{"formula": "P2O5", "source": "lab-measured", "heat of fusion [kcal/mol]": 8.2}
{"formula": "B2H6", "source": "lab-measured", "heat of fusion [kcal/mol]": 1.069}
{"formula": "Mn (SOL-D)", "source": "lab-measured", "heat of fusion [kcal/mol]": 2.882}
{"formula": "Ag", "source": "lab-measured", "heat of fusion [kcal/mol]": 2.78}
{"formula": "K2S4", "source": "lab-measured", "heat of fusion [kcal/mol]": 3.4}
{"formula": "TeCl4 (at the melting point)", "source": "lab-measured", "heat of fusion [kcal/mol]": 4.5}
{"formula": "Sb", "source": "lab-measured", "heat of fusion [kcal/mol]": 4.85}
{"formula": "KFeCl4", "source": "lab-measured", "heat of fusion [kcal/mol]": 3.83}
{"formula": "FeS (gamma)", "source": "lab-measured", "heat of fusion [kcal/mol]": 7.52}
{"formula": "ZrCl4", "source": "lab-measured", "heat of fusion [kcal/mol]": 14}
{"formula": "Eu (Im-3m, bcc)", "source": "lab-measured", "heat of fusion [kcal/mol]": 2}
{"formula": "Dy", "source": "lab-measured", "heat of fusion [kcal/mol]": 2.49}
{"formula": "MoOF4", "source": "lab-measured", "heat of fusion [kcal/mol]": 1.02}
{"formula": "Al (face-centered cubic)", "source": "lab-measured", "heat of fusion [kcal/mol]": 2.55}
{"formula": "ZrCl4", "source": "lab-measured", "heat of fusion [kcal/mol]": 10.5}
{"formula": "LaF3", "source": "lab-measured", "heat of fusion [kcal/mol]": 12.009}
{"formula": "Se (hexagonal, grey)", "source": "lab-measured", "heat of fusion [kcal/mol]": 1.4}
{"formula": "KNO3", "source": "lab-measured", "heat of fusion [kcal/mol]": 2.413}
{"formula": "Li3AlF6 (E)", "source": "lab-measured", "heat of fusion [kcal/mol]": 20.6}
{"formula": "FeS", "source": "lab-measured", "heat of fusion [kcal/mol]": 7.73}
{"formula": "OsO4", "source": "lab-measured", "heat of fusion [kcal/mol]": 3.41}
{"formula": "Pd", "source": "lab-measured", "heat of fusion [kcal/mol]": 3.84}
{"formula": "I2", "source": "lab-measured", "heat of fusion [kcal/mol]": 4.02}
{"formula": "FeCl2", "source": "lab-measured", "heat of fusion [kcal/mol]": 10}